Laboratory data

By experiment, one obtains for SrTiO3 (powder, diffuse reflectance spectroscopy) an optical gap of 3.1 eV.
By experiment, one obtains for (Al0.4Ga0.6)2O3 (film, ε, direct transition extrapolation, mist CVD film, optical absorption Tauc plot) an optical gap of 5.9 eV.
Measurements on ZnO (amorphous, film, direct, as deposited by PLD at room temperature, Tauc plot, 298 K) yield an optical gap of 3.8 eV.
By experiment, one obtains for EuTe (Fm-3m, 4f-5d edge, optical spectroscopy, 1.7 K) an optical gap of 2.06 eV.
By experiment, one obtains for Bi12O17Cl2 (oxygen-vacancy-rich) an optical gap of 2.09 eV.
Measurements on TlS (R-3m, TlS II, α-NaFeO2 type, high-pressure phase retained at ambient pressure, uncertainty 0.1 eV, optical absorption, 298 K) yield an optical gap of 1.0 eV.
Measurements on In2O3 (weak absorption edge assigned as forbidden indirect gap, assignment disputed, optical absorption) yield an optical gap of 2.6 eV.
Measurements on MoSe2 (film, indirect, electrodeposited polycrystalline film, optical absorption) yield an optical gap of 1.14 eV.
Measurements on TmTe (Fm-3m, optical) yield an optical gap of 0.35 eV.
By experiment, one obtains for Zn0.3Be0.25Mg0.45O (P63mc, film, wurtzite, composition approximate, optical transmittance) an optical gap of 4.5 eV.
Measurements on C (amorphous, film, diamond-like carbon, laser-ablated from graphite, 308 nm, 3e8 W/cm2) yield an optical gap of 1.4 eV.
By experiment, one obtains for As2S3 (amorphous) an optical gap of 2.27 eV.